Measured properties

composition, source, optical gap [eV]
"Si0.203Ge0.797 (amorphous, film, hydrogenated (a-SiGe:H), Tauc gap, Ge fraction from XPS, Tauc plot)", measured, 1.35
"Ti0.95Nb0.05O2 (ceramic, approximate, extrapolated photoresponse of reduced n-type sintered electrode, photoelectrochemical action spectrum)", measured, 2.7
"CuIn0.866Ga0.134S2 (film, chalcopyrite, direct, p-type, electrodeposited, Ga fraction from EDX, photocurrent action spectrum)", measured, 1.7
"K2Fe4O7 (powder, hexagonal, from absorption edge wavelength, diffuse reflectance)", measured, 1.44
"CdTe (cubic, direct)", measured, 1.44
"TiO2 (film, indirect, doped with 0.25 at.% Sm, spray-pyrolysed)", measured, 3.33
Ge20As10Se70 (amorphous), measured, 1.78
"TiO2 (film, polycrystalline sputtered film, rutile and anatase, optical absorption edge)", measured, 3.4
Zn6S5Cl2 (orthorhombic), measured, 2.71
"Ga2O3 (β, E parallel to c, (100) plane, floating-zone grown, along c, 298 K)", measured, 4.52
"MoO3 (film, CVD, annealed at 400 C, crystallised, indirect allowed extrapolation, spectrophotometry)", measured, 2.7
"GaN (P63mc, film, wurtzite, approximate absorption edge, c-plane film on sapphire, ordinary ray, ellipsometry and transmission)", measured, 3.4
"Mg0.23Zn0.77O (P63mc, film, wurtzite, direct, on quartz substrate, transmission, 298 K)", measured, 3.71
"Si0.82C0.18 (amorphous, film, hydrogenated, plasma CVD film)", measured, 1.88
"SiC (F-43m, 3C, indirect exciton energy gap, low temperature, optical absorption)", measured, 2.39
ZnHg3S2Cl4, measured, 2.65
"ZnO (direct transition assumed, UV-Vis Tauc plot, 298 K)", measured, 3.12
V2O5 (undoped), measured, 2.2
"CdTe (film, cubic, direct, on (Cd-Zn)S/FTO, annealed before CdCl2 treatment, Tauc plot)", measured, 1.51
"TiO2 (P42/mnm, rutile, stated as direct gap)", measured, 3.0
AlAs (0 K), measured, 2.2
"CuCrO2 (film, Mg and N co-doped, p-type, RF sputtered)", measured, 3.25
"ZnO (P63mc, film, wurtzite, undoped, annealed at 500 C, UV-Vis transmittance)", measured, 3.19
"Si0.434Ge0.566 (amorphous, film, hydrogenated (a-SiGe:H), Tauc gap, high microvoid density likely, Tauc plot)", measured, 1.56